Values from experiment

Experiments find that ZrCl4 (298 K) has a heat capacity of 29 cal/(mol K).

Experiment gives Rb2Si4O9 (298 K) a heat capacity of 65 cal/(mol K).

Experiment gives Mg2TiO4 (298 K) a heat capacity of 31 cal/(mol K).

Experiments find that KCl (298 K) has a heat capacity of 12 cal/(mol K).

Experiments find that KHF2 (α, 298 K) has a heat capacity of 18 cal/(mol K).

Experiment gives Tb (α, 298 K) a heat capacity of 6.9 cal/(mol K).

Experiments find that C (Fd-3m, diamond, 306.4 K) has a heat capacity of 1.6 cal/(mol K).

Experiment gives Pb (298 K) a heat capacity of 6.4 cal/(mol K).

Experiment gives CuSO4(H2O) (A, 298 K) a heat capacity of 31 cal/(mol K).

Experiments find that AuCu (298.15 K) has a heat capacity of 12 cal/(mol K).

Experiment gives CaMg(CO3)2 (mean over range, 299 to 372 K) a heat capacity of 40 cal/(mol K).

Experiments find that PuS (298 K) has a heat capacity of 15 cal/(mol K).

Experiments find that As2O3 (monoclinic, stable, 298 K) has a heat capacity of 23 cal/(mol K).

Experiments find that Rb (298 K) has a heat capacity of 7.3 cal/(mol K).

Experiments find that UO2SO4 (β, 298 K) has a heat capacity of 35 cal/(mol K).

Experiment gives PbB4O7 (298 K) a heat capacity of 40 cal/(mol K).